Reported measurements

## Re
Experimental results
Young's modulus: 463 GPa

## Al2O3 (ceramic, commercial sintered ceramic)
Experimental results
Young's modulus: 350 GPa

## Ti
Experimental results
Young's modulus: 110.2 GPa

## Zr70Al10Ni20 (amorphous, bulk metallic glass)
Experimental results
Young's modulus: 61 GPa

## Ag (fcc, commercially pure, 99.9+%, 293 K)
Experimental results
Young's modulus: 75.8 GPa

## Co73Si15B12 (amorphous)
Experimental results
Young's modulus: 88.3 GPa

## SiO2 (amorphous, fused quartz, 300 K)
Experimental results
Young's modulus: 72.395 GPa

## SiC (ceramic, pressureless sintered with aids, density 3.1 g/cm3)
Experimental results
Young's modulus: 390 GPa

## ZrB2 (common value for TiB2, ZrB2 and HfB2, 1273 K)
Experimental results
Young's modulus: 460 GPa

## CaCO3 (polycrystal, pressed powder compact, 8 um particles, extrapolated to zero porosity)
Experimental results
Young's modulus: 88.3 GPa

## Mg (along c)
Experimental results
Young's modulus: 50.3 GPa

## C (Fd-3m, diamond, type IIA)
Experimental results
Young's modulus: 1000 GPa